Values from experiment

| formula | refractive index, experimental |
|---|---|
| Pb0.92La0.08(Zr0.70Ti0.30)0.98O3 (ceramic, at 633 nm) | 2.5 |
| S (at 589 nm, biaxial sulfur, greatest principal value) | 2.2 |
| La3Ga5SiO14 (at 589 nm, langasite, greatest principal value) | 1.9 |
| SiO2 (amorphous, at 632 nm, UV grade fused silica) | 1.5 |
| Na2Sr2Al2PO4F9 (at 589 nm, bøggildite, middle principal value) | 1.5 |
| NH4(UO2)2(OH)4F (at 589 nm, middle principal value) | 1.8 |
| Na4P2O7(H2O)10 (C2/c, at 589 nm, monoclinic, least principal value) | 1.4 |
| ZnS (at 10000 nm, infrared) | 2.2 |